Measurements on H2O (P63/mmc, ice Ih, 257 K) yield an elastic constant C11 of 13.93 GPa.
By experiment, one obtains for CaAl2Si2O8 (anorthite, treated as monoclinic, 298 K) an elastic constant C11 of 124 GPa.
Measurements on Mg yield an elastic constant C11 of 58.6 GPa.
Measurements on InP (F-43m, zinc blende, 300 K) yield an elastic constant C11 of 102.2 GPa.
By experiment, one obtains for Al2O3 (R-3c, corundum) an elastic constant C11 of 496.5 GPa.
Measurements on Bi12GeO20 (cubic, 298 K) yield an elastic constant C11 of 125 GPa.
By experiment, one obtains for InAs (cubic, 293 K) an elastic constant C11 of 83.29 GPa.
Measurements on Fe72Pt28 (298 K) yield an elastic constant C11 of 144 GPa.
By experiment, one obtains for ZnSe (average of literature data) an elastic constant C11 of 88.3 GPa.
By experiment, one obtains for Na2SO4 (thenardite, 298 K) an elastic constant C11 of 80.4 GPa.
By experiment, one obtains for RbBr (140 K) an elastic constant C11 of 35.97 GPa.
Measurements on CoO (298 K) yield an elastic constant C11 of 260 GPa.
By experiment, one obtains for (Fe0.36Mg0.61Ca0.02)3Al2Si3O12 (garnet) an elastic constant C11 of 292.2 GPa.
By experiment, one obtains for SiO2 (α quartz) an elastic constant C11 of 86.8 GPa.
Measurements on HoNi2B2C (I4/mmm, 77 K) yield an elastic constant C11 of 294.7 GPa.
Measurements on InAs (F-43m, zincblende, n-type, at 15 MHz, 298 K) yield an elastic constant C11 of 83.29 GPa.
By experiment, one obtains for NH4H2AsO4 (KDP type) an elastic constant C11 of 62.2 GPa.
Measurements on Mo3Si (fitted to indentation moduli, uncertainty 35 GPa) yield an elastic constant C11 of 505 GPa.
By experiment, one obtains for Na (298 K) an elastic constant C11 of 7.59 GPa.
By experiment, one obtains for Au (Fm-3m, fcc, 298 K) an elastic constant C11 of 190 GPa.
Measurements on LiNbO3 (trigonal 3m, 298 K) yield an elastic constant C11 of 203 GPa.
By experiment, one obtains for CaCO3 (R-3c, calcite) an elastic constant C11 of 149.4 GPa.
Measurements on CaSO4 (anhydrite) yield an elastic constant C11 of 93.8 GPa.
By experiment, one obtains for Ba (Im-3m, W type (bcc)) an elastic constant C11 of 12.6 GPa.